Experimental results

By experiment, one obtains for KAlSi3O8 (monoclinic, unique axis along z) an elastic constant C16 of -3 GPa.
By experiment, one obtains for CaMoO4 (tetragonal) an elastic constant C16 of 13 GPa.